compound & method & bulk modulus [GPa] \\
\hline
LaB6 (from measured elastic constants, 300 K) & experiment & 163 \\
NaI (isothermal, converted from adiabatic elastic data, approximate, 570 K) & experiment & 12 \\
Er (hcp) & experiment & 47 \\
BN (P63/mmc, hexagonal (graphite-like), 300 K) & experiment & 36 \\